Measured properties

## GeH4
Measured results
melting point: -165.9 °C

## Cr2O3
Measured results
melting point: 2330 °C

## RuB2 (incongruent)
Measured results
melting point: 1600 °C

## CdI2 (α, hexagonal)
Measured results
melting point: 385 °C

## Mn3P (incongruent)
Measured results
melting point: 1105 °C

## Eu(NO3)3(H2O)6 (sealed tube)
Measured results
melting point: 85 °C

## V2O5 (Pmn21)
Measured results
melting point: 658 °C

## Ne (fcc)
Measured results
melting point: -248.67 °C

## Li2SO4
Measured results
melting point: 852 °C

## W
Measured results
melting point: 3386 °C

## Cs3BiBr6
Measured results
melting point: 620 °C

## BeCl2 (chain structure)
Measured results
melting point: 430 °C

## Tc
Measured results
melting point: 2171 °C

## OsSi
Measured results
melting point: 1730 °C

## S2F10
Measured results
melting point: -55 °C

## ZrW2 (Fd-3m, Cu2Mg type, incongruent (peritectic))
Measured results
melting point: 2210 °C

## Ba2UCl8 (incongruent)
Measured results
melting point: 600 °C

## AgMg
Measured results
melting point: 820 °C

## Pd0.95Ru0.05
Measured results
melting point: 1590 °C

## XeF6 (solid, as observed, slightly impure sample)
Measured results
melting point: 49.22 °C

## TiN
Measured results
melting point: 2900 °C

## MgSO4(H2O)7 (incongruent)
Measured results
melting point: 48 °C

## Ga(NO3)3(H2O)8 (approximate)
Measured results
melting point: 65 °C

## Na2SO4(H2O)10 (incongruent)
Measured results
melting point: 31 °C

## PbO
Measured results
melting point: 892 °C

## HfC (face-centered cubic)
Measured results
melting point: 3830 °C

## Au2Bi (Fd-3m, cubic)
Measured results
melting point: 373 °C

## BCl3
Measured results
melting point: -108.7 °C

## Ga2O3 (C2/m, β (monoclinic))
Measured results
melting point: 1800 °C

## Sb2S3
Measured results
melting point: 554 °C

## CaCl2 (approximate)
Measured results
melting point: 777 °C

## S (S_II)
Measured results
melting point: 119.2 °C